Reported measurements

| composition | unit cell, lab-measured |
|---|---|
| GaF3(H2O)3 | a = 9.36 Å, c = 9.4 Å |
| NaHoS2 (R-3m, NaFeO2 type) | a = 3.94 Å, c = 19.86 Å |